Measured properties

composition, source, Schottky barrier for electrons [meV]
"GaAs ((110) face, 1e+17 carriers per cm³, n-type, metal deposited as clusters on Xe buffer layer, about 35 A coverage, approximate metal-independent value, with Ag)", experimental, 320
"Si (n-type Si, with MoSi2)", experimental, 570